Experimental results

## Li2SO4(H2O) (monoclinic, class 2, 298 K)
Measured results
piezoelectric coefficient d21: -3.6 pC/N